Measured properties

composition	heat capacity (measured) [J/(mol K)]
Al23O27N5 (ceramic, ALON, cubic, 300 K)	869